Experimental results

compound, source, piezoelectric coefficient d33 [pC/N]
"PbTiO3 (film, sol-gel film on Si substrate, poled, substrate-clamped)", measured, 40